SnMo6Se8 is a metal (Eg = 0 eV). URuSn has a band gap of 0 eV. It is a metal. SnCu5 is metallic, so its band gap is 0 eV. Take the band gap of Cu2MnSnS4 to be around 1.59 eV. Sn3Sb2 is a metallic conductor, and has no band gap. Eg(Ag2BaSnSe4) = 1.42 eV.